What is the gap of Al10V? It has none, as it is a metal. With a gap of around 3.5 eV, copper aluminum sulfide (CuAlS2) is a wide-gap material. Cerium trialuminide (CeAl3) has no gap: it is a metal. The gap of AlTh2 is 0 eV, as it is metallic.